[measured] Pb2TeO5 (monoclinic): unit cell = a = 13.099 Å, b = 5.714 Å, c = 7.52 Å
[measured] SrTiO3: unit cell = a = 3.9 Å
[measured] CaAlF5 (jakobssonite): unit cell = a = 8.601 Å, b = 6.29 Å, c = 7.219 Å
[measured] PbSe (Fm-3m, rock salt, 298 K): unit cell = a = 6.14 Å